Laboratory data

Q: What defect level above the valence band has been measured for Si (acceptor, 0/- transition, for Au)?
A: 0.62 eV.

Task: give the experimental result for GaAs (F-43m, zincblende, acceptor, for Fe).
Answer: defect level above the valence band 0.54 eV

Task: give the experimental result for Ge (double acceptor, second ionization, for Cr).
Answer: defect level above the valence band 0.12 eV

Task: give the experimental result for Ge (shallow state of dislocations, for dislocation).
Answer: defect level above the valence band 0.1 eV

Task: give the experimental result for Si (ion-implanted, for Pb).
Answer: defect level above the valence band 0.37 eV

Task: give the experimental result for GaP (acceptor, one of two levels, for Ni).
Answer: defect level above the valence band 0.51 eV

Task: give the experimental result for NiO (film, acceptor, first ionization level, sputtered film, for Ni vacancy).
Answer: defect level above the valence band 0.35 eV

Task: give the experimental result for Si (acceptor, for Ga).
Answer: defect level above the valence band 0.067 eV

Task: give the experimental result for Ge (donor, for Co).
Answer: defect level above the valence band 0.083 eV

Q: What defect level above the valence band has been measured for SiC (P63mc, 6H, acceptor, thermal ionisation, for B)?
A: 0.39 eV.

Task: give the experimental result for Si (donor, probably interstitial, activation energy, for Ru).
Answer: defect level above the valence band 0.26 eV

Q: What defect level above the valence band has been measured for SiC (acceptor, optical depth, first of three centers, for Al)?
A: 0.28 eV.

Task: give the experimental result for Si (enthalpy, for interstitial carbon-interstitial oxygen pair, 160 to 238 K).
Answer: defect level above the valence band 0.339 eV

Task: give the experimental result for Si (for C interstitial).
Answer: defect level above the valence band 0.29 eV

Task: give the experimental result for Si (donor, substitutional Pt, for Pt).
Answer: defect level above the valence band 0.32 eV

Task: give the experimental result for GaAs (acceptor, Cr2+ level, Ga site, for Cr).
Answer: defect level above the valence band 0.7 eV

Q: What defect level above the valence band has been measured for Cu2O (acceptor, approximate, for Cu vacancy)?
A: 0.3 eV.

Task: give the experimental result for Si (for W).
Answer: defect level above the valence band 0.41 eV

Q: What defect level above the valence band has been measured for GaAs (acceptor, substitutional on Ga site, for Ni)?
A: 0.45 eV.

Q: What defect level above the valence band has been measured for FeSi2 (ceramic, low-temperature semiconducting phase, acceptor, Fe0.97Mn0.03Si2, high purity, for Mn, 200 to 500 K)?
A: 0.102 eV.

Task: give the experimental result for GaN (P63mc, wurtzite, N site, for Si).
Answer: defect level above the valence band 0.224 eV

Task: give the experimental result for Ge (double acceptor, first ionization level, for Cr).
Answer: defect level above the valence band 0.07 eV

Task: give the experimental result for GaAs (suggested identity, for Ga vacancy).
Answer: defect level above the valence band 0.042 eV

Q: What defect level above the valence band has been measured for SiC (6H, donor, Si site, for V)?
A: 1.45 eV.

Q: What defect level above the valence band has been measured for ZnSe0.4Te0.6 (acceptor, for Zn vacancy)?
A: 0.044 eV.

Task: give the experimental result for Si (donor, for Mn-Zn pair).
Answer: defect level above the valence band 0.18 eV

Task: give the experimental result for Ge (substitutional triple acceptor, (0/-) level, for Cu).
Answer: defect level above the valence band 0.043 eV

Task: give the experimental result for Si (donor, approximate, for Au).
Answer: defect level above the valence band 0.35 eV

Task: give the experimental result for Si (double acceptor, 0/- transition, substitutional, for Zn).
Answer: defect level above the valence band 0.33 eV

Task: give the experimental result for Ge (acceptor, listed for muonic-atom analogue, for Ga).
Answer: defect level above the valence band 0.011 eV

Q: What defect level above the valence band has been measured for Ge (acceptor, for substitutional Cu-interstitial Cu pair)?
A: 0.09 eV.

Q: What defect level above the valence band has been measured for Si (donor, 0/+, for Au)?
A: 0.35 eV.